According to lab measurements, AlCo(NH4)(PO4)2 (monoclinic, second of two monoclinic forms) has a unit cell of a = 8.93 Å, b = 13.19 Å, c = 7.31 Å.
According to lab measurements, TeO2 (tellurite, 298 K) has a unit cell of a = 5.61 Å, b = 12.03 Å, c = 5.46 Å.
In the laboratory, Ga2GeO5 (powder, andalusite, 298 K) shows a unit cell of a = 8.11 Å, b = 8.28 Å, c = 5.82 Å.
According to lab measurements, Rh2O3 (R-3c, I, corundum, 298 K) has a unit cell of a = 5.13 Å.
According to lab measurements, Cu3P (hexagonal) has a unit cell of c = 7.1 Å.
According to lab measurements, LiAlSi2O6 (β-spodumene (keatite structure)) has a unit cell of a = 7.54 Å, c = 9.16 Å.
According to lab measurements, ErTl (Pm-3m, CsCl type) has a unit cell of a = 3.7 Å.
According to lab measurements, Rb7Fe4Te8 has a unit cell of a = 20 Å, b = 8.98 Å, c = 17.68 Å.
According to lab measurements, Ti2B5 (hexagonal) has a unit cell of a = 2.98 Å, c = 13.98 Å.
According to lab measurements, PdSe2 (distorted pyrite-type orthorhombic) has a unit cell of b = 5.84 Å.
In the laboratory, Na2SO4(H2O)10 (mirabilite) shows a unit cell of a = 11.51 Å, b = 10.37 Å, c = 12.85 Å.
In the laboratory, KV(P2O7) shows a unit cell of a = 7.37 Å, b = 10.05 Å, c = 8.19 Å.
In the laboratory, KAl3(SO4)2(OH)6 (R-3m, alunite) shows a unit cell of a = 6.97 Å.
In the laboratory, CdO (Fm-3m, NaCl type) shows a unit cell of a = 4.68 Å.
In the laboratory, CeYb3S6 (monoclinic, unique axis c (gamma angle given)) shows a unit cell of c = 3.94 Å.
According to lab measurements, AgCd2GaSe4 (orthorhombic wurtzite superstructure) has a unit cell of a = 8.4 Å, b = 7.19 Å, c = 6.84 Å.
In the laboratory, Sr (P63/mmc, β (hcp), phase stable above 486 K) shows a unit cell of a = 4.28 Å, c = 7.05 Å.
According to lab measurements, CuFe2S3 (cubanite) has a unit cell of a = 6.23 Å, b = 11.12 Å, c = 6.46 Å.
According to lab measurements, CsB5O8 (α-HT, P21/c setting) has a unit cell of a = 7.12 Å, b = 9.64 Å, c = 11.41 Å.
According to lab measurements, Mo6Co7 (R-3m, D8_5) has a unit cell of a = 4.76 Å, c = 25.58 Å.
In the laboratory, InPO4(H2O)2 (orthorhombic) shows a unit cell of a = 10.36 Å, b = 8.84 Å, c = 10.19 Å.
In the laboratory, YbNiGe (TiNiSi type) shows a unit cell of a = 6.74 Å, b = 4.16 Å, c = 7.22 Å.
In the laboratory, Gd2Ru2O7 (Fd-3m, pyrochlore) shows a unit cell of a = 10.23 Å.
In the laboratory, ZnO (P63mc, film, wurtzite, epitaxial layer) shows a unit cell of a = 3.24 Å, c = 5.19 Å.